Laboratory data

(ZrO2)0.92(Yb2O3)0.08 (Fm-3m, fluorite, for O) | experimental | activation energy of ionic conduction 0.75 eV
Li3N (H-doped, for Li) | experimental | activation energy of ionic conduction 0.2 eV
ThO2 (p(O2) = 1e-10 atm, over 4500 ppm impurities, for O) | experimental | activation energy of ionic conduction 1 eV
La0.9K0.1Ga0.9Mg0.1O2.85 (ceramic, cubic perovskite, from total electrical conductivity, for O) | experimental | activation energy of ionic conduction 1.42 eV
La10Si5FeO26.5 (P63/m, apatite, for O, 673 to 823 K) | experimental | activation energy of ionic conduction 1.02 eV
CsHSO4 (conductivity quoted at 150 C, for H) | experimental | activation energy of ionic conduction 0.33 eV
(CeO2)0.95(Y2O3)0.05 (Fm-3m, fluorite, extrinsic, from log(conductivity x T) vs 1/T, includes defect association, for O) | experimental | activation energy of ionic conduction 0.83 eV
Cu2S (P63/mmc, hexagonal superionic, for Cu) | experimental | activation energy of ionic conduction 0.19 eV
LiI (intrinsic) | experimental | activation energy of ionic conduction 1.05 eV
Th0.95Ca0.05O1.95 (fluorite, 5 mol% CaO in ThO2, for O) | experimental | activation energy of ionic conduction 1.1 eV
Ba3Ca1.18Nb1.82O9 (protonic conduction, oxygen-deficient (delta not given), for H) | experimental | activation energy of ionic conduction 0.54 eV
SrCl2 (673 to 773 K) | experimental | activation energy of ionic conduction 0.4 eV